Measured properties

By experiment, one obtains for SiO2 (amorphous, film, sputtered film, fitted to reflectance oscillations) a longitudinal speed of sound of 5400 m/s.
By experiment, one obtains for NaCN (Fm-3m, cubic, NaCl type (NaCN I), along [111], 413 K) a longitudinal speed of sound of 3466 m/s.
Measurements on BaAg2SnSe4 (I222) yield a longitudinal speed of sound of 2736 m/s.
By experiment, one obtains for Zn4Si2O7(OH)2(H2O) (hemimorphite, near a-b plane; along = direction cosines, along [-0.294,0.956,-0.005], 298 K) a longitudinal speed of sound of 6400 m/s.
By experiment, one obtains for ZnO (film, oriented film, extensional mode) a longitudinal speed of sound of 6400 m/s.
By experiment, one obtains for Si (along [111]) a longitudinal speed of sound of 9360 m/s.
By experiment, one obtains for SiO2 (quartz, piezoelectric transducer plate) a longitudinal speed of sound of 5740 m/s.
By experiment, one obtains for Cu (293 K) a longitudinal speed of sound of 4600 m/s.
Measurements on Cr (323 K) yield a longitudinal speed of sound of 6850 m/s.
Measurements on Th yield a longitudinal speed of sound of 2850 m/s.
Measurements on Mg yield a longitudinal speed of sound of 5750 m/s.
By experiment, one obtains for Fe2O3 (R-3c, hematite, sample density 5.007 g/cm3) a longitudinal speed of sound of 7780 m/s.
By experiment, one obtains for NaCN (Fm-3m, cubic, NaCl type (NaCN I), along [111], 473 K) a longitudinal speed of sound of 3486 m/s.
Measurements on Hf yield a longitudinal speed of sound of 3671 m/s.
By experiment, one obtains for Pt (Fm-3m, fcc, 293 K) a longitudinal speed of sound of 4080 m/s.
By experiment, one obtains for K0.47Na0.53NbO3 ([001]C-poled, along [100]) a longitudinal speed of sound of 7093 m/s.